{"formula": "Y2O3 (polycrystal)", "source": "measured", "Vickers hardness [GPa]": 7.7}
{"formula": "TiN1.00 (Fm-3m, B1 (NaCl), 300 K)", "source": "measured", "Vickers hardness [GPa]": 17}
{"formula": "Ti3SiC2", "source": "measured", "Vickers hardness [GPa]": 6}
{"formula": "C (Fd-3m, (100) face, diamond)", "source": "measured", "Vickers hardness [GPa]": 130}
{"formula": "TiC (ceramic, 1273 K)", "source": "measured", "Vickers hardness [GPa]": 4}
{"formula": "SiC (ceramic, hot-pressed, 295 K)", "source": "measured", "Vickers hardness [GPa]": 18}
{"formula": "PbS (polycrystal)", "source": "measured", "Vickers hardness [GPa]": 0.72}
{"formula": "ZrC (298 K)", "source": "measured", "Vickers hardness [GPa]": 26}
{"formula": "LaB6 (polycrystal, load 0.98 N)", "source": "measured", "Vickers hardness [GPa]": 32}
{"formula": "Ta2AlC (polycrystal, 211 MAX phase, load 50 N, grains 15 um diameter, 3 um wide)", "source": "measured", "Vickers hardness [GPa]": 4.4}
{"formula": "LaPO4 (ceramic)", "source": "measured", "Vickers hardness [GPa]": 4.9}
{"formula": "NbN (298 K)", "source": "measured", "Vickers hardness [GPa]": 13}
{"formula": "Al2O3 (R-3c, α (corundum), in the basal plane)", "source": "measured", "Vickers hardness [GPa]": 22}
{"formula": "Si3N4", "source": "measured", "Vickers hardness [GPa]": 21}
{"formula": "Y2SiO5", "source": "measured", "Vickers hardness [GPa]": 5.3}
{"formula": "MgO", "source": "measured", "Vickers hardness [GPa]": 9}
{"formula": "Ag (Fm-3m, fcc)", "source": "measured", "Vickers hardness [GPa]": 0.25}
{"formula": "Si3N4 (ceramic, hot pressed)", "source": "measured", "Vickers hardness [GPa]": 25}
{"formula": "WC", "source": "measured", "Vickers hardness [GPa]": 23}
{"formula": "TiB2 (film, approximate composition, RF magnetron sputtered, 5 um on Cr steel, 0.25 N load)", "source": "measured", "Vickers hardness [GPa]": 37}
{"formula": "TaC0.81 (Fm-3m, B1 (NaCl), prepared by gas carburization of metal, 300 K)", "source": "measured", "Vickers hardness [GPa]": 29}
{"formula": "SiC (ceramic, 1.65 wt% Al additive, hot pressed 2200 C)", "source": "measured", "Vickers hardness [GPa]": 21}
{"formula": "Na0.4K0.1Bi0.5TiO3 (ceramic)", "source": "measured", "Vickers hardness [GPa]": 7.5}
{"formula": "HfC (ceramic)", "source": "measured", "Vickers hardness [GPa]": 25}